Measured properties

Li (cubic, 298 K) | experimental | density 0.5326 g/cm³
Mo (specific gravity relative to water, 293 K) | experimental | density 10.2 g/cm³